Ni(CN)2 (298 K) by measurement -> standard entropy 94.1 J/(mol K)
As (α, grey, 298 K) by measurement -> standard entropy 35.69 J/(mol K)
Pb2O(SO4) (298 K) by measurement -> standard entropy 223.32 J/(mol K)
Cu2S (chalcocite, 298.15 K) by measurement -> standard entropy 116.2 J/(mol K)
NaNO3 (hexagonal, 298 K) by measurement -> standard entropy 116.3 J/(mol K)
ZnF2 (298 K) by measurement -> standard entropy 73.68 J/(mol K)
Ca3(PO4)2 (298 K) by measurement -> standard entropy 236 J/(mol K)
Na2O2 (298 K) by measurement -> standard entropy 94.6 J/(mol K)